- NaBi(MoO4)2 (scheelite type): thermal conductivity (experimental) 3 W/(m K)
- NH4H2PO4 (along a, 300 K): thermal conductivity (experimental) 1.26 W/(m K)